Measured properties

| composition | monoclinic angle β [°], measured |
|---|---|
| FClO2 (solid, tentative monoclinic indexing, Z = 4, 77 K) | 96 |
| NaMg2Al(Al2Si2O10)(OH)2 (preiswerkite-1Md) | 100.23 |
| CaScAlSiO6 (powder, clinopyroxene) | 105.92 |
| Na2Nb2O5F2 (monoclinic) | 90 |
| Fe1.08Zn0.47Mg0.20Mn0.25(SO4)2(OH)(H2O)7 (botryogen) | 100.13 |
| Tb3Fe27.0Cr2.0H2.8 (powder) | 97.15 |
| (NH4)2Ga2Ge2Se8 | 92.4 |
| Al2Si2O5(OH)4 (dickite) | 96.73 |
| K2ZrSi3O9(H2O) (kostylevite) | 105.26 |
| MgSO4(H2O) (kieserite) | 116.1 |
| As4S4 (high-temperature monoclinic) | 102.48 |
| Te(OH)6(Cs2NaP3O9) | 107.6 |
| K0.49Na0.49Li0.02Nb0.98Bi0.02O3 (ceramic, perovskite, monoclinic cell) | 90.31 |
| RbAg(PO3)2 | 95.76 |
| Cs4Ge4S10(H2O)3 (monoclinic) | 92.2 |
| CuHo3.33Pb1.5S7 (monoclinic) | 104.89 |
| MoOCl2 (MoOCl2 type) | 104.8 |
| Rb2Ag2GeS4 (monoclinic) | 115.52 |
| BiMg(VO4)O (powder) | 107.38 |
| Na2Fe5Si8O22(OH)2 (riebeckite) | 103.76 |
| Th2(OH)2(NO3)6(H2O)8 | 102.63 |
| RbBiGeS4 (monoclinic) | 109.08 |
| Hg3Te2I2 (monoclinic) | 100.11 |
| Na2CuF4 | 87.54 |
| Na4GeS4 (monoclinic) | 105.77 |
| BiB3O6 | 105.62 |
| TbOOH (monoclinic) | 109 |
| CuFe(SO4)2(OH)(H2O)4 (guildite) | 105.3 |
| NaNb6Cl12O2 (powder) | 101.13 |
| EuGa2As2 (monoclinic, 100 K) | 95.304 |
| Cu3KTe2 (Ag3CsS2 type) | 111.86 |
| BaAl2Si2O8 (paracelsian, monoclinic) | 90 |